- Ag0.542Mg0.458 (Pm-3m, B2, solidus): melting point (lab-measured) 815 °C
- CaF2: melting point (lab-measured) 1400 °C
- CoSb3 (Im-3, skutterudite, incongruent, peritectic decomposition temperature): melting point (lab-measured) 873 °C
- BN (hexagonal B12): melting point (lab-measured) 2730 °C
- GdF3: melting point (lab-measured) 1230 °C
- MgAl2O4 (Fd-3m, spinel): melting point (lab-measured) 2140 °C
- TiAl (γ, maximum melting temperature of γ phase, from phase diagram): melting point (lab-measured) 1450 °C
- K2FeCl4: melting point (lab-measured) 374 °C
- TiFe (Pm-3m, CsCl type): melting point (lab-measured) 1320 °C
- AlCl3 (sublimes at 187 C): melting point (lab-measured) 193 °C
- TmCl3(H2O)6: melting point (lab-measured) 154 °C
- Mg3Al2Si3O12: melting point (lab-measured) 1280 °C
- MnS (cubic): melting point (lab-measured) 1610 °C
- Tl2S: melting point (lab-measured) 448 °C
- InAs (congruent): melting point (lab-measured) 942 °C
- MgFe2O4 (Fd-3m, spinel, congruent): melting point (lab-measured) 1750 °C